Values from experiment

Measurements on Fe0.751Al0.249 yield a Curie temperature of 714 K. Measurements on Yb2Co17 (P63/mmc, Th2Ni17 type) yield a Curie temperature of 1184 K. Measurements on PuGe2 yield a Curie temperature of 34.5 K. Measurements on Y3Fe5O12 (Ia-3d, garnet, ferrimagnetic ordering, printed as Neel temperature) yield a Curie temperature of 560 K. Measurements on Nd1.107Fe4B4 yield a Curie temperature of 16 K. By experiment, one obtains for HoMo6S8 (Chevrel phase, at reentrant superconducting to normal transition) a Curie temperature of 0.6 K. Measurements on Fe2F5(H2O)2 (inverse weberite, ferrimagnetic ordering, printed as TN) yield a Curie temperature of 48.6 K. By experiment, one obtains for Co72B24C4 (amorphous) a Curie temperature of 680 K. By experiment, one obtains for MnSi (P213, film, B20, polycrystalline or textured film on Si, thicker than about 30 nm, enhanced above bulk value) a Curie temperature of 43 K. Measurements on Fe5Sn3 yield a Curie temperature of 583 K. By experiment, one obtains for NiS2 (ferrimagnetic to antiferromagnetic transition) a Curie temperature of 30 K. By experiment, one obtains for Co20Al3B6 (Fm-3m, Cr23C6 type) a Curie temperature of 406 K. By experiment, one obtains for MnZn3 (hcp) a Curie temperature of 250 K. By experiment, one obtains for MnSi (P213, B20, bulk, helical magnetic order, approximate) a Curie temperature of 29.5 K. Measurements on Pr0.6Pb0.4MnO3 yield a Curie temperature of 254 K. By experiment, one obtains for MnCr2O4 (spinel) a Curie temperature of 53 K. By experiment, one obtains for Gd3Fe4AlO12 (garnet) a Curie temperature of 426 K. By experiment, one obtains for Sr0.7La0.3Fe11.7Co0.3O19 (P63/mmc, M-type hexaferrite) a Curie temperature of 713 K. Measurements on Gd yield a Curie temperature of 291.8 K. Measurements on Co2HfAl (Fm-3m, L2_1) yield a Curie temperature of 193 K. Measurements on Eu8Ga16Ge30 (Pm-3n, type-I clathrate) yield a Curie temperature of 33 K. By experiment, one obtains for La0.67Ca0.33MnO3 (sintered at 1000 °C, polymeric precursor route) a Curie temperature of 268.8 K. Measurements on PrKMnMoO6 (P222, polycrystal, double perovskite, quenched from 1100 C in air, measured at 500 Oe) yield a Curie temperature of 80 K. Measurements on CoFe2O4 (Fd-3m, spinel) yield a Curie temperature of 793 K. By experiment, one obtains for SmCoAsO (polycrystal, approximate; paramagnetic to ferromagnetic, becomes antiferromagnetic at lower temperature) a Curie temperature of 75 K. By experiment, one obtains for DyCo3B2 a Curie temperature of 22 K. By experiment, one obtains for Gd3Fe5O12 (ferrimagnetic ordering, printed as Tn) a Curie temperature of 564 K. Measurements on Dy0.8Ho0.2Al2 (in 19 kOe field) yield a Curie temperature of 66 K. Measurements on NpN (polycrystal) yield a Curie temperature of 87 K. Measurements on Er (ferromagnetic to antiferromagnetic transition, not to paramagnetic) yield a Curie temperature of 20 K. By experiment, one obtains for HoCo4B a Curie temperature of 398 K. By experiment, one obtains for CdCr2S4 (polycrystal, at 1 T) a Curie temperature of 92.1 K.